Reported measurements

| formula | Schottky barrier for holes [eV], measured |
|---|---|
| InP ((100) face, p-type, chemically etched surface, with Ag, 300 K) | 0.78 |
| Se (amorphous, with Al) | 1.4 |
| InP ((100) face, p-type, chemically etched surface, with Au, 300 K) | 0.77 |
| SiC (P63mc, 6H, p-type, with Ni) | 0.96 |
| GaN (ion sputtered and annealed surface, with Pt) | 0.92 |
| Si (p-type, silicide photodiode detector, with PtSi) | 0.27 |
| Si ((001) face, laterally homogeneous, image-force corrected, with TiSi2) | 0.55 |
| AgGaSe2 (ideality factor 2.2, with Ag) | 1.04 |
| SiC (P63mc, (0001) face, 4H, p-type, contact not annealed, with Au) | 1.57 |
| Si ((110) face, p-type, (110) silicide, 7-fold coordinated interface, with NiSi2) | 0.45 |
| Si0.8Ge0.2 (film, p-type, almost fully relaxed 3500 A layer, with Al, 298 K) | 0.63 |
| GaAs (p-type, with Ti) | 0.53 |